Laboratory data

formula & method & linear thermal expansion coefficient [10⁻⁶/K] \\
\hline
Al2TiO5 (orthorhombic, along c, 293 to 1293 K) & experiment & 22 \\
HfMnMo3O12 (orthorhombic, along c, 373 to 573 K) & experiment & -4.4 \\
Al (900 K) & experiment & 38 \\
Cu (Fm-3m, fcc, 273 to 573 K) & experiment & 18 \\
SiC (1273 K) & experiment & 5.8 \\
Os (P63/mmc, hcp, along c, 298 K) & experiment & 5.6 \\
ZnS (α (hexagonal), along a) & experiment & 6.5 \\
Fe (291 to 773 K) & experiment & 14 \\